Reported measurements

[measured] Si (for Si): activation energy of diffusion = 425 kJ/mol